Table 3. Gap of some solids
Material	Eg (eV)
PdSn	0
Ca₃Ir₄Sn₁₃	0